composition & method & density [g/cm³] \\
\hline
Cu2ZnSiSe4 (orthorhombic, experimental density) & experiment & 5.22 \\
Yb4As3 (I-43d, powder, anti-Th3P4 type, X-ray density) & experiment & 8.977 \\
Ca3P2 (R3m, trigonal) & experiment & 2.51 \\
Os (293 K) & experiment & 22.6 \\
TbSF (P4/nmm, tetragonal PbFCl type) & experiment & 7.04 \\
FeOOH (γ, lepidocrocite) & experiment & 4.1 \\
Ba(UO2)2(PO4)2(H2O)10 (P4/nnc, uranocircite II, calculated from X-ray cell) & experiment & 3.46 \\
K2Sb(PO4)O2 (Pnma, orthorhombic, directly measured density) & experiment & 3.5 \\
NaB5O8(H2O)5 (sborgite) & experiment & 1.71 \\
Cs2MnGe3Se8 (orthorhombic) & experiment & 4.53 \\
CaO (lime) & experiment & 3.32 \\
HfP2O7 & experiment & 4.278 \\
GdSi2 (orthorhombic) & experiment & 6.43 \\
Gd2O2S (ceramic, hexagonal, Pr,Ce-doped scintillator) & experiment & 7.34 \\
LiAlSiO4 (eucryptite) & experiment & 2.667 \\
NaHSO4(H2O) (Cc, matteuccite, synthetic) & experiment & 2.117 \\
K2Mg2(SO4)3 (P213, langbeinite, from X-ray cell) & experiment & 2.824 \\
Y (P63/mmc, α, Mg type) & experiment & 4.474 \\
Na2Al2Si3O10(H2O)2 (Fdd2, natrolite, X-ray density, 298 K) & experiment & 2.245 \\
CuSO4(H2O)5 (triclinic, 298 K) & experiment & 2.286 \\
AuF3 (hexagonal, 298 K) & experiment & 6.75 \\
PbCO3 (cerussite) & experiment & 6.4 \\
Pb3CuCl2O2(OH)2 (P21/m, chloroxiphite, X-ray density from cell) & experiment & 7.07 \\
P (white (cubic)) & experiment & 1.82 \\
MgO (Fm-3m, periclase, specific gravity) & experiment & 3.6 \\
Ca6Si3O11(OH)2 (P-1, dellaite, calculated from cell) & experiment & 2.975 \\
Al2O3 (ceramic, porosity below 1%) & experiment & 3.9 \\
Na4Al3Si3O12Cl (sodalite) & experiment & 2.2 \\
LaSi2 (I41/amd, ThSi2 type) & experiment & 5.14 \\
Al2O3 (γ, true density) & experiment & 3.6 \\
Gd3Ga5O12 (ceramic, Cr,Ce-doped scintillator) & experiment & 7.1 \\
Fe8.88S10 (P21, pyrrhotite-5C, X-ray density, 100 K) & experiment & 4.668 \\